Measured properties

[experimental] Eu2O3 (298 K): thermal conductivity = 3.42 W/(m K)
[experimental] V (194 K): thermal conductivity = 27 W/(m K)
[experimental] Si0.8Ge0.2 (diamond-type, 298 K): thermal conductivity = 4 W/(m K)
[experimental] Na (350 K): thermal conductivity = 139 W/(m K)